By experiment, one obtains for Ca0.5La0.5FeO2.618 (powder, perovskite, tetrahedral Fe3+, S=5/2, 44.1 T component, negative sign, for Fe) a quadrupole splitting of 0.42 mm/s. Measurements on FeF3 (R-3c, rhombohedral, paramagnetic state, for Fe) yield a quadrupole splitting of 0.05 mm/s. Measurements on Fe2O3 (R-3c, hematite, weakly ferromagnetic state, for Fe, 298 K) yield a quadrupole splitting of 0.2 mm/s. By experiment, one obtains for Fe0.9Ti0.1Te1.45 (powder, hexagonal Phase I, NiAs-like, main doublet, 93% of Fe; remainder a singlet, for Fe, 298 K) a quadrupole splitting of 0.3 mm/s. Measurements on La0.5Sr0.5FeO3 (perovskite, average Fe3.5+, for Fe, 300 K) yield a quadrupole splitting of 0.18 mm/s. Measurements on BaFe10.5Mn1.5O19 (powder, hexaferrite, 12k site, component 2, magnetic sextet, for Fe, 300 K) yield a quadrupole splitting of 0.38 mm/s. By experiment, one obtains for Fe2O3 (hematite, magnetically ordered sextet, for Fe, 295 K) a quadrupole splitting of 0.197 mm/s. By experiment, one obtains for FeAsS (arsenopyrite, main Fe site with 3S3As ligands, natural sample, for Fe) a quadrupole splitting of 1.12 mm/s.